Q: What Néel temperature has been measured for MnUO4?
A: 12 K.

Task: give the experimental result for AmO2 (Fm-3m, polycrystal, fluorite, no order seen by neutrons or Mössbauer).
Answer: Néel temperature 8.5 K

Q: What Néel temperature has been measured for KCuF3?
A: 38 K.

Q: What Néel temperature has been measured for EuCo2Ge2?
A: 23 K.

Task: give the experimental result for TbFeO3 (orthoferrite, canted antiferromagnet, printed as Tc).
Answer: Néel temperature 650 K

Q: What Néel temperature has been measured for CoO (fcc Co lattice)?
A: 291 K.

Q: What Néel temperature has been measured for Ce3Al11 (La3Al11 type, transition from ferromagnetic to modulated phase on cooling)?
A: 3.2 K.

Task: give the experimental result for Fe (Fm-3m, γ (fcc), γ-iron precipitates in copper).
Answer: Néel temperature 67 K

Q: What Néel temperature has been measured for Cr1.4Fe0.6O3 (R-3c, corundum)?
A: 255 K.

Q: What Néel temperature has been measured for UOTe (P4/nmm, PbFCl type)?
A: 162 K.

Q: What Néel temperature has been measured for TbSb (NaCl type)?
A: 14 K.

Task: give the experimental result for FeTiO3 (bulk; printed as Curie temperature).
Answer: Néel temperature 55 K

Task: give the experimental result for CoAl0.2Rh1.8O4 (spinel).
Answer: Néel temperature 25 K

Q: What Néel temperature has been measured for MnSn2 (tetragonal, approximate)?
A: 325 K.

Q: What Néel temperature has been measured for Rb2CoF4 (K2NiF4 type)?
A: 101 K.

Q: What Néel temperature has been measured for RbMnCl3?
A: 91 K.

Q: What Néel temperature has been measured for GdRu2Si2?
A: 44 K.

Q: What Néel temperature has been measured for Mn1.98Cr0.02O3 (lower of two transitions)?
A: 31 K.

Q: What Néel temperature has been measured for MnAs0.9P0.1 (Pnma, MnP type, approximate; double-helix spin order)?
A: 230 K.

Task: give the experimental result for La0.8Y0.2TiO3 (Pnma).
Answer: Néel temperature 125 K

Task: give the experimental result for Ag0.5Ga0.5Cr2Se4.
Answer: Néel temperature 40 K

Q: What Néel temperature has been measured for La2Cu0.995Fe0.005O4?
A: 220 K.

Task: give the experimental result for FePS3.
Answer: Néel temperature 120 K

Task: give the experimental result for CeCo(In0.9Cd0.1)5 (approximate).
Answer: Néel temperature 3 K